Reported measurements

According to lab measurements, Ti0.73Ir0.27 (Pm-3n, A15) has a unit cell of a = 5.002 Å.

In the laboratory, CoPu2 (hP9) shows a unit cell of a = 7.91 Å.

According to lab measurements, ZnYb2S4 (olivine type) has a unit cell of a = 13.261 Å, b = 7.718 Å, c = 6.278 Å.

According to lab measurements, H3PO3 (orthorhombic) has a unit cell of b = 12.044 Å.

In the laboratory, N2 (hcp, 40 K) shows a unit cell of a = 4.04 Å, c = 6.6 Å.

In the laboratory, LiSm3SiS7 (hexagonal) shows a unit cell of a = 10.007 Å, c = 5.668 Å.

According to lab measurements, Ca4La6(SiO4)6(OH)2 (P63/m, apatite) has a unit cell of a = 9.66 Å, c = 7.12 Å.

In the laboratory, Mo2O4(OH)2 (monoclinic, c-unique setting, gamma = 96.9 deg) shows a unit cell of a = 3.885 Å, b = 14.63 Å, c = 3.795 Å.

According to lab measurements, Au2Cd (P63/mmc, A3) has a unit cell of a = 2.92 Å, c = 4.804 Å.

In the laboratory, HfI4 shows a unit cell of a = 11.787 Å, b = 11.801 Å, c = 12.905 Å.

In the laboratory, TaO2 (δ, tP6) shows a unit cell of a = 4.71 Å.

According to lab measurements, BaCeO3 (orthorhombic Pmcn, Pmcn axis setting) has a unit cell of a = 8.791 Å, b = 6.252 Å, c = 6.227 Å.